{"formula": "Ca4.2Na0.1(Si5.5Al0.5O17H2)(H2O)4 (1.1-nm tobermorite (anomalous), orthorhombic, pseudocell, typical data)", "source": "measured", "density [kg/m³]": 2400}
{"formula": "Y (polycrystal, 100 K)", "source": "measured", "density [kg/m³]": 4490}
{"formula": "Au (wrought)", "source": "measured", "density [kg/m³]": 19322}
{"formula": "Au0.7029Cu0.2971", "source": "measured", "density [kg/m³]": 16810}
{"formula": "ZnO (hexagonal, 298 K)", "source": "measured", "density [kg/m³]": 5675.3}
{"formula": "Fe (Im-3m, bcc, solid at the melting point, 1809 K)", "source": "measured", "density [kg/m³]": 7265}
{"formula": "XeF4 (solid, 298 K)", "source": "measured", "density [kg/m³]": 4100}
{"formula": "TiN (theoretical, fully dense)", "source": "measured", "density [kg/m³]": 5400}
{"formula": "Sn", "source": "measured", "density [kg/m³]": 7197}
{"formula": "Bi (293 K)", "source": "measured", "density [kg/m³]": 9747}
{"formula": "Pb2MgWO6 (C2221)", "source": "measured", "density [kg/m³]": 9190}
{"formula": "Cu (polycrystal, 99.95% electrolytic, annealed, 293 K)", "source": "measured", "density [kg/m³]": 8900}
{"formula": "Ga(OH)3 (sohngeite)", "source": "measured", "density [kg/m³]": 3840}
{"formula": "Pu (β, 463 K)", "source": "measured", "density [kg/m³]": 17770}
{"formula": "Be (filament)", "source": "measured", "density [kg/m³]": 1828}
{"formula": "Na (150 K)", "source": "measured", "density [kg/m³]": 998}
{"formula": "PbMg0.2367Nb0.4733Ti0.29O3", "source": "measured", "density [kg/m³]": 7740}
{"formula": "LiNO3(H2O)3", "source": "measured", "density [kg/m³]": 1575}
{"formula": "Cl2 (solid, solid at low temperature)", "source": "measured", "density [kg/m³]": 2030}
{"formula": "Ti (hexagonal)", "source": "measured", "density [kg/m³]": 4508}
{"formula": "Al (approximate, 293 K)", "source": "measured", "density [kg/m³]": 2700}
{"formula": "Be", "source": "measured", "density [kg/m³]": 1827}
{"formula": "Al (300 K)", "source": "measured", "density [kg/m³]": 2702}
{"formula": "Fe2O3", "source": "measured", "density [kg/m³]": 5240}